According to lab measurements, Y (P63/mmc, α, 298 K) has a heat capacity of 27 J/(mol K).

In the laboratory, Cd (293 K) shows a heat capacity of 27 J/(mol K).

According to lab measurements, W (293 K) has a heat capacity of 26 J/(mol K).

In the laboratory, Na2S2O3(H2O)5 shows a heat capacity of 365 J/(mol K).

In the laboratory, Cr2O3 (mean over range, 273 to 373 K) shows a heat capacity of 114 J/(mol K).

In the laboratory, Yb (293 K) shows a heat capacity of 25 J/(mol K).

In the laboratory, Pu (298 K) shows a heat capacity of 32 J/(mol K).

According to lab measurements, Cr (293 K) has a heat capacity of 23 J/(mol K).

In the laboratory, Au (Fm-3m, fcc) shows a heat capacity of 25 J/(mol K).

In the laboratory, CaCO3 (aragonite, 298 K) shows a heat capacity of 81 J/(mol K).

According to lab measurements, Bi (mean over the temperature range, 290 to 372 K) has a heat capacity of 27 J/(mol K).

In the laboratory, Bi2S3 shows a heat capacity of 122 J/(mol K).